Measured properties

formula & method & hyperfine field [T] \\
\hline
FeOOH (feroxyhite (δ), for Fe, 300 K) & experiment & 45.1 \\
Fe3Si (DO3, site A; component in milled and annealed Al2O3 composite, for Fe, 298 K) & experiment & 19.1 \\
Fe3O4 (Fd-3m, magnetite, tetrahedral Fe(III) site, for Fe, 298 K) & experiment & 49 \\
Fe2.5Cr0.5Al0.5Si0.5 (Fe with 4 Fe nearest neighbours (A,C site), for Fe, 298 K) & experiment & 18.94 \\
Li0.37Zn0.2Ni0.06Fe2.37O4 (Fd-3m, spinel, tetrahedral A site, for Fe) & experiment & 38.7 \\
Fe3Al (ordered, Fe site with 4 Al nearest neighbours, for Fe) & experiment & 24.2 \\
BaCrFe11O19 (P63/mmc, magnetoplumbite, 2b site, for Fe, 298 K) & experiment & 41.08 \\
Fe0.83Si0.17 (Fe with 1 or 2 Si nearest neighbours, unresolved, for Fe) & experiment & 28.05 \\
Fe (at dilute implanted Dy impurity, for Dy, 5 K) & experiment & 620 \\
Fe (dilute impurity in iron host, for Pu) & experiment & 113 \\
Fe2O3 (R-3c, hematite (α), for Fe, 300 K) & experiment & 51.5 \\
FeS (P-62c, troilite, natural troilite in H4 chondrite, for Fe, 298 K) & experiment & 30.97 \\
Fe (dilute impurity in iron host, for Ag) & experiment & 44.7 \\
FeCr2S4 (Fd-3m, spinel, tetrahedral A site, for Fe, 70 K) & experiment & 21 \\
Ca2Fe2O5 (octahedral B site, for Fe) & experiment & 55.5 \\
Y2Co14B (8j2 site, for Co, 4.2 K) & experiment & 10.94 \\
GdFe2 (middle of three lines, for Fe, 4.2 K) & experiment & 24.33 \\
Y2Co14B (16k2 site, for Co, 4.2 K) & experiment & 16.44 \\
Fe3O4 (magnetite, sextet with isomer shift 0.66 mm/s, for Fe, 300 K) & experiment & 45.7 \\
Fe2O3 (γ (maghemite), Fe site with isomer shift 0.40 mm/s, for Fe, 77 K) & experiment & 51 \\
GdMn4Al8 (I4/mmm, ThMn12 type, for Gd) & experiment & 10.2 \\
Co (hexagonal, 57Fe probe at Co site, field sign negative, for Fe) & experiment & 32.18 \\
Fe3B (powder, tetragonal, site 1; component in ball-milled powder mixture, for Fe, 298 K) & experiment & 28.4 \\
MnO (for Mn, 0 K) & experiment & 58.8 \\
Fe (dilute impurity in iron host, for Sm) & experiment & 314 \\
FeOOH (powder, goethite, in airborne particles, for Fe, 298 K) & experiment & 38.1 \\
ZnFeF5(H2O)2 (powder, inverse weberite, Fe3+ site, for Fe, 1.5 K) & experiment & 46.3 \\
BaFe12O19 (powder, 2b site, for Fe, 298 K) & experiment & 40.1 \\
Zn0.3Fe2.7O4 (powder, spinel, tetrahedral A site, fine co-precipitated powder, for Fe, 298 K) & experiment & 47.5 \\
FeO(OH) (goethite, for Fe, 4.2 K) & experiment & 50.6 \\
Li0.25Zn0.5Fe2.25O4 (spinel, A-site, for Fe, 300 K) & experiment & 44.5 \\
Fe (dilute Pt impurity in iron host, field negative, for Pt) & experiment & 128 \\